Reported measurements

Task: give the experimental result for CsMnCl3 (CsMnCl3-I, rhombohedral, to hexagonal CsMnCl3-II, 973 K).
Answer: transition pressure 8 kbar

Task: give the experimental result for Sn (I, to Sn II, on increasing pressure, 298 K).
Answer: transition pressure 98 kbar

Task: give the experimental result for MnCr2S4 (Fd-3m, spinel, to monoclinic cation-deficient NiAs-type structure, 1203 K).
Answer: transition pressure 28 kbar

Task: give the experimental result for I (base-centered orthorhombic (molecular), to body-centered orthorhombic monatomic phase).
Answer: transition pressure 210 kbar

Task: give the experimental result for Yb4Bi3 (I-43d, polycrystal, anti-Th3P4 type, to tentative deficiency NaCl-type structure, sluggish, approximate, 298 K).
Answer: transition pressure 120 kbar

Q: What transition pressure has been measured for Ho (P63/mmc, hcp, to Sm-type; approximate, from break in Neel temperature curve)?
A: 70 kbar.

Q: What transition pressure has been measured for Fe (α, to high-pressure phase, labelled γ in source, 310 K)?
A: 131 kbar.

Task: give the experimental result for EuO (Fm-3m, Fm3m, to Pm3m structure).
Answer: transition pressure 400 kbar